Mg₃Sb₂'s band gap is 0.82 eV.

For HgSb₄S₈, the band gap is approximately 1.68 eV.